Task: give the experimental result for Si (for H, 1240 to 1480 K).
Answer: diffusion prefactor D0 0.0094 cm²/s

Task: give the experimental result for MgO (for Mg, 1723 to 2025 K).
Answer: diffusion prefactor D0 1.2e-05 cm²/s

Task: give the experimental result for Si (interstitial diffuser, for Fe, 1373 to 1623 K).
Answer: diffusion prefactor D0 0.0062 cm²/s

Q: What diffusion prefactor D0 has been measured for Si (positive interstitial, from pairing kinetics with boron, for Mn, 287 to 363 K)?
A: 0.0024 cm²/s.